| Compound | Band gap (eV) |
|---|---|
| Al₂O₃ (sapphire) | 9.0 |
| lanthanum chromium oxide | 3.21 |